Reported measurements

- Pt (pure): density (lab-measured) 21.46 g/cm³
- Mg6Cr2(CO3)(OH)16(H2O)4 (stichtite, natural mineral, South Africa): density (lab-measured) 2.22 g/cm³